| compound | heat of adsorption [eV], lab-measured |
|---|---|
| W (desorption energy of neutral atoms, clean surface, for Ba) | 4.68 |
| Mo (polycrystal, desorption activation energy from mean surface lifetime, for Cl, 1470 to 1650 K) | 4.12 |
| Mo (polycrystal, mean desorption energy, neutrals and ions averaged, for Li) | 3.14 |
| Pd ((111) face, ground-state interaction energy, coverage to zero, for Xe) | 0.36 |